Experimental results

[measured] Bi2Ge3Te6 (R3m, film, for Ge-Te): bond length = 2.99 Å
[measured] Ni81B19 (amorphous, mean pair distance in metallic glass, for B-Ni): bond length = 2.11 Å
[measured] PrOHSO4 (P21/c, shortest of nine, to sulfate oxygen, for Pr-O): bond length = 2.383 Å
[measured] PrCl3(H2O)7 (longer of two bridging Pr-Cl distances, for Pr-Cl): bond length = 2.933 Å
[measured] LiYb(WO4)2 (P2/c, shortest of six distances, for W-O): bond length = 1.78 Å
[measured] CaMg(CO3)2 (R-3, dolomite, for Mg-O): bond length = 2.084 Å
[measured] K6Mo8O26F2(H2O)6 (P-1, for Mo-F): bond length = 1.97 Å
[measured] Mn8O10Cl3 (I4/mmm, tetragonal, Mn(2) site, shorter distance, for Mn-O, 298 K): bond length = 1.84 Å
[measured] Tl (to 6 neighbours in adjacent layers, for Tl-Tl, 298 K): bond length = 3.408 Å
[measured] BaMnO3 (P63/mmc, hexagonal, high-temperature, four-formula cell, shorter of two distances, for Mn-O): bond length = 1.94 Å
[measured] CaFe3Si2O8(OH) (P21/c, ilvaite, monoclinic, average over Fe(A2) octahedron, Fe3+, for Fe-O): bond length = 2.057 Å
[measured] CdUO4 (Cmmm, powder, β, for U-O): bond length = 1.91 Å
[measured] ZrSe2 (P-3m1, CdI2 type, for Zr-Se): bond length = 2.67 Å
[measured] BaTiO3 (Pm-3m, cubic perovskite, just above 120 C, half the cell edge, for Ti-O): bond length = 2.005 Å
[measured] Lu (P63/mmc, hcp, for Lu-Lu, 298 K): bond length = 3.43 Å
[measured] Na2Si2O5 (α, mean, bridging oxygen, for Si-O): bond length = 1.63 Å